Laboratory data

By experiment, one obtains for NbN (Fm-3m, B1 (NaCl type)) a superconducting temperature of 17 K.
Measurements on ZrRuP (Fe2P type, hexagonal) yield a superconducting temperature of 13.02 K.
By experiment, one obtains for RuBi3 a superconducting temperature of 4.1 K.
Measurements on Nb3.1Ga0.9 yield a superconducting temperature of 12 K.
By experiment, one obtains for RbHgC4 (stage-one) a superconducting temperature of 0.99 K.
Measurements on Zn yield a superconducting temperature of 0.91 K.
By experiment, one obtains for La1.85Sr0.15CuO4 (ceramic) a superconducting temperature of 35 K.
By experiment, one obtains for C4RbHg a superconducting temperature of 0.99 K.
By experiment, one obtains for Cr3Ru (Pm-3n, A15) a superconducting temperature of 3.43 K.
By experiment, one obtains for TaSe3 (P21/m, monoclinic TaSe3 type) a superconducting temperature of 2.3 K.
By experiment, one obtains for Cd (EPT-76 assigned reference temperature) a superconducting temperature of 0.519 K.
By experiment, one obtains for Ti0.99Rh0.01 a superconducting temperature of 1.16 K.
By experiment, one obtains for DyBaSrCu3O7 (approximate maximum value) a superconducting temperature of 90 K.
Measurements on H0.08Ta0.92 (body-centred cubic) yield a superconducting temperature of 3.26 K.
Measurements on YBa2Cu3O6.97 (ceramic, onset, transition complete at 87 K) yield a superconducting temperature of 93 K.
By experiment, one obtains for HgBa2CuO4 (Hg1201, optimally doped) a superconducting temperature of 98 K.
Measurements on YBa2Cu3O6.75 (approximate, plateau with partial oxygen ordering) yield a superconducting temperature of 60 K.
Measurements on HgBa2CuO4 (Hg1201, maximum, optimally oxygen-doped, nominal oxygen content) yield a superconducting temperature of 97 K.
By experiment, one obtains for YBa2Cu2.85Mn0.15O6.91 a superconducting temperature of 75 K.
Measurements on ZrV2 (Laves) yield a superconducting temperature of 8.5 K.
By experiment, one obtains for NbSe2 (C27) a superconducting temperature of 7 K.
Measurements on BaC6 yield a superconducting temperature of 0.065 K.
By experiment, one obtains for Os a superconducting temperature of 0.66 K.
By experiment, one obtains for Ir2Lu (Fd-3m, C15) a superconducting temperature of 2.47 K.
By experiment, one obtains for LaOs4Sb12 (filled skutterudite) a superconducting temperature of 0.74 K.
By experiment, one obtains for Mo (film, ion-beam sputtered with Xe) a superconducting temperature of 7.2 K.
By experiment, one obtains for LaO0.7FeAs a superconducting temperature of 28 K.
By experiment, one obtains for NbN (film, ion-beam sputtered, N2 only in second source) a superconducting temperature of 11.6 K.
By experiment, one obtains for Mo0.4Nb0.6 a superconducting temperature of 0.6 K.
By experiment, one obtains for EuFe1.8Co0.2As2 (I4/mmm, polycrystal, BaAl4 type, approximate resistive onset) a superconducting temperature of 10 K.
By experiment, one obtains for Bi2Pb0.3Sr2Ca2Cu3O10.0984 (ceramic, Bi-2223, orthorhombic, nominal composition, sample 70% Bi-2223 with Bi-2212, zero resistance not reached) a superconducting temperature of 103 K.
By experiment, one obtains for Mo6Se8 (R-3, Chevrel phase) a superconducting temperature of 6.3 K.